Researchers measured Ag3SbS3 (pyrargyrite, specific gravity) and found that its density is 5.85 g/cm³.
When Ba(Eu0.5Pa0.5)O3 (perovskite-type) is measured, the density is 7.386 g/cm³.
Researchers measured CoF2(H2O)4 (orthorhombic) and found that its density is 2.22 g/cm³.
When KAlSi3O8 (adularia, given as specific gravity) is measured, the density is 2.56 g/cm³.
When HfN (film, fcc) is measured, the density is 14 g/cm³.
Researchers measured ZrC (ceramic, face-centred cubic) and found that its density is 6.66 g/cm³.
Researchers measured CuCrSnSe4 (cubic, X-ray density from lattice parameter) and found that its density is 6.01 g/cm³.
Researchers measured TaB2 (P6/mmm, AlB2 type, theoretical (X-ray) density) and found that its density is 12.6 g/cm³.
When Cr(NH3)4F2ClO4 (I41md, cis isomer) is measured, the density is 1.87 g/cm³.
Researchers measured PbCuSO4(OH)2 (linarite) and found that its density is 5.35 g/cm³.
Researchers measured Ti (α (hexagonal)) and found that its density is 4.507 g/cm³.
When Cu (specific gravity of mineral) is measured, the density is 8.9 g/cm³.
When MnAl2O4 (galaxite, spinel) is measured, the density is 4.15 g/cm³.
Researchers measured ZnFe2O4 (Fd-3m, franklinite, spinel, natural mineral, some Mn substitution, from specific gravity) and found that its density is 5.3 g/cm³.
When Cu2BaGeS4 (trigonal, from lattice parameters) is measured, the density is 4.43 g/cm³.
Researchers measured Zr (P63/mmc, hcp) and found that its density is 6.45 g/cm³.
When CsCdSmTe3 (orthorhombic, calculated from X-ray cell) is measured, the density is 5.689 g/cm³.
Researchers measured Ag0.9647Zn0.0353 (298 K) and found that its density is 10.408 g/cm³.
Researchers measured BiF5 (298 K) and found that its density is 5.55 g/cm³.
When CaSeO4(H2O)2 (monoclinic, 298 K) is measured, the density is 2.68 g/cm³.
Researchers measured Cu (annealed wire, 293 K) and found that its density is 8.89 g/cm³.
Researchers measured Bi (R-3m, arsenic type, from unit cell) and found that its density is 9.806 g/cm³.
When HgSe is measured, the density is 8.27 g/cm³.
When K2SiF6 (Fm-3m, hieratite, measured specific gravity) is measured, the density is 2.668 g/cm³.
Researchers measured Na0.6Ca0.4Al1.4Si2.6O8 (andesine, specific gravity) and found that its density is 2.67 g/cm³.
Researchers measured Pb3(UO2)6H2(PO4)4O4(H2O)12 (Cmcm, dewindtite, calculated from X-ray cell) and found that its density is 5.12 g/cm³.
Researchers measured PbSiO3 (crystalline) and found that its density is 6.49 g/cm³.
Researchers measured BaSn2.16Pb0.84 (P63/mmc, Ni3Sn type, X-ray density) and found that its density is 7.38 g/cm³.
When PbS (773 K) is measured, the density is 7.295 g/cm³.
When FeCO3 (R-3c, siderite) is measured, the density is 3.95 g/cm³.
When Li2NaBP2O8 (triclinic, from X-ray cell) is measured, the density is 2.684 g/cm³.
When KAlSi3O8 (microcline, given as specific gravity) is measured, the density is 2.55 g/cm³.